Measured properties

Q: What activation energy of diffusion has been measured for Zr2PdH3.2 (LT, below 250 K, low-temperature regime, BPP analysis, for H)?
A: 0.2 eV.

Task: give the experimental result for Fe (γ, for C).
Answer: activation energy of diffusion 1.3616 eV

Task: give the experimental result for Pb (for Pb).
Answer: activation energy of diffusion 1.2142 eV

Q: What activation energy of diffusion has been measured for LiNbO3 (for H)?
A: 1.1 eV.

Task: give the experimental result for NaCl (intrinsic region, for Na, 833 to 993 K).
Answer: activation energy of diffusion 1.78 eV

Task: give the experimental result for Sn (self-diffusion, for Sn).
Answer: activation energy of diffusion 1.04 eV

Task: give the experimental result for Si (total, electronically intrinsic conditions, for P).
Answer: activation energy of diffusion 3.42 eV

Task: give the experimental result for Nb (α, at 0.1 D/Nb, for D, 273 to 473 K).
Answer: activation energy of diffusion 0.16 eV

Q: What activation energy of diffusion has been measured for TiSi2 (for As, 948 to 1173 K)?
A: 0.95 eV.

Task: give the experimental result for CdTe (effective, at maximum Cd pressure, for Ge, 903 to 1203 K).
Answer: activation energy of diffusion 1.03 eV

Task: give the experimental result for ZrO2 (monoclinic, spheres, 700 Torr oxygen, for O).
Answer: activation energy of diffusion 1.9644 eV

Task: give the experimental result for InSb (for Cd, 633 to 773 K).
Answer: activation energy of diffusion 1.2 eV

Task: give the experimental result for CdTe (condition labelled II, undefined, for Cd, 923 to 1173 K).
Answer: activation energy of diffusion 2.44 eV

Q: What activation energy of diffusion has been measured for LiNbO3 (for Ti, along c)?
A: 2.95 eV.

Q: What activation energy of diffusion has been measured for CdS (for P, 1073 to 1373 K)?
A: 1.6 eV.

Q: What activation energy of diffusion has been measured for InAs (for Cd)?
A: 1.17 eV.

Q: What activation energy of diffusion has been measured for InP (for P)?
A: 5.7 eV.

Q: What activation energy of diffusion has been measured for Si (for B, 1373 to 1523 K)?
A: 3.59 eV.

Task: give the experimental result for Pb (for Pb, 479 to 595 K).
Answer: activation energy of diffusion 1.09 eV

Task: give the experimental result for AgI (γ, for Ag, 293 to 420 K).
Answer: activation energy of diffusion 0.37 eV

Task: give the experimental result for ZnO (effective diffusivity, O-rich conditions, for Li, 723 to 873 K).
Answer: activation energy of diffusion 1.34 eV

Task: give the experimental result for GaAs (intrinsic diffusivity (p = ni), doubly positive defect term, for Zn).
Answer: activation energy of diffusion 3.21 eV

Task: give the experimental result for Si (interstitial, for O).
Answer: activation energy of diffusion 2.5 eV

Task: give the experimental result for Fe (fcc, for C).
Answer: activation energy of diffusion 1.3878 eV

Task: give the experimental result for Si (singly negative vacancy term, at n = ni, for As).
Answer: activation energy of diffusion 4.05 eV

Task: give the experimental result for Si (low doping concentration, for Al).
Answer: activation energy of diffusion 3.35 eV

Task: give the experimental result for GaP (diffusion from B face, for Au, 1373 to 1523 K).
Answer: activation energy of diffusion 2.4 eV

Task: give the experimental result for U (for Sr, 1073 to 1273 K).
Answer: activation energy of diffusion 2.0381 eV

Q: What activation energy of diffusion has been measured for Mg (for Be, 773 to 873 K)?
A: 1.6257 eV.

Q: What activation energy of diffusion has been measured for Si (intrinsic, chemical source, for As)?
A: 4.08 eV.

Task: give the experimental result for Si (for Pt, 1073 to 1273 K).
Answer: activation energy of diffusion 2.22 eV

Task: give the experimental result for Fe (Fm-3m, fcc, interstitial diffusion, for N).
Answer: activation energy of diffusion 1.5004 eV